Experimental results

formula, source, unit cell
"Nd (P63/mmc, hcp (A3))", lab-measured, a = 3.67 Å
"(PbS)1.12VS2 (monoclinic misfit layer, VS2 sublattice)", lab-measured, c = 23.948 Å
"Lu (P63/mmc, hcp)", lab-measured, "a = 3.5 Å, c = 5.5 Å"
"Ca10(SiO4)3(SO4)3F1.6Cl0.4 (powder, hexagonal)", lab-measured, "a = 9.506 Å, c = 6.926 Å"
NaNb6Cl12O2 (powder), lab-measured, "a = 6.74 Å, b = 11.6 Å, c = 12.45 Å"
"Mn1.90Cr0.10Sb (P4/nmm, Cu2Sb type, ferrimagnetic state at exchange inversion temperature, 309 K)", lab-measured, c = 6.531 Å
UBi (tetragonal), lab-measured, "a = 11.12 Å, c = 10.55 Å"
TiN (face-centred cubic), lab-measured, a = 4.24 Å
TiC (fcc), lab-measured, a = 4.33 Å
"PbWO4 (raspite (alpha, wolframite type))", lab-measured, "a = 5.58 Å, b = 5 Å, c = 13.64 Å"
MgKPO4, lab-measured, "a = 8.582 Å, b = 5.08 Å, c = 19.02 Å"
"LaNi5H6 (hexagonal, 298 K)", lab-measured, "a = 5.388 Å, c = 4.25 Å"
"Ti3Al (P63/mmc, D019, phase in multiphase Y-doped Ti-Al alloy)", lab-measured, "a = 5.766 Å, c = 4.637 Å"
PH4I (B25), lab-measured, "a = 6.35 Å, c = 4.63 Å"
Pb6As2O7Cl4 (heliophyllite), lab-measured, "a = 10.823 Å, b = 10.783 Å, c = 25.58 Å"
"Bi2MoO6 (γ high-temperature, orthorhombic)", lab-measured, "a = 15.91 Å, b = 15.8 Å, c = 17.19 Å"
Fe2SiO4 (fayalite), lab-measured, a = 4.8 Å
LiNiO2 (H1 (rhombohedral layered)), lab-measured, "a = 2.878 Å, c = 14.19 Å"
GdPt (FeB type (B27)), lab-measured, "a = 7.164 Å, b = 4.458 Å, c = 5.574 Å"
Cu3SmS3 (monoclinic Cu3SmS3 type), lab-measured, "a = 6.55 Å, b = 7.2 Å, c = 7 Å"
"Ca0.91Ce0.17U0.26Hf0.66Ti2.01O7 (zirconolite, average EDS composition, 298 K)", lab-measured, "a = 12.5 Å, b = 7.4 Å, c = 11.6 Å"
LiI, lab-measured, a = 6.04 Å
"LiN2H3BH3 (α, 298 K)", lab-measured, "a = 5.85 Å, b = 7.468 Å, c = 8.894 Å"
"Ti2.3Co20.7B6 (Fm-3m, 298 K)", lab-measured, a = 10.516 Å
SmCl3(H2O)6 (298 K), lab-measured, c = 7.96 Å
Bi1.6Pb0.4Sr2Ca2Cu3O10 (orthorhombic), lab-measured, "a = 5.413 Å, b = 5.413 Å, c = 37.1 Å"
BeAl2O4 (orthorhombic), lab-measured, "a = 5.481 Å, b = 9.415 Å, c = 4.428 Å"
"Bi1.5ZnNb1.5O7 (Fd-3m, film, cubic pyrochlore, fired at 750 °C)", lab-measured, a = 10.55 Å
"UBe12.8B0.2 (powder, nominal composition, same arc cast and annealed, 298 K)", lab-measured, a = 10.236 Å
Cd4As2I3 (Pa-3), lab-measured, a = 12.993 Å
"Th (Fm-3m, fcc, 293 K)", lab-measured, a = 5.088 Å
"HoCo3B2 (P6/mmm, 298 K)", lab-measured, a = 5.026 Å